Experimental results

Researchers measured C60 (solid C60 (fullerite)) and found that its optical gap is 1.8 eV.
When Ba2TbBiO6 (powder, monoclinic double perovskite, assuming indirect transition, diffuse reflectance Tauc plot) is measured, the optical gap is 0.9 eV.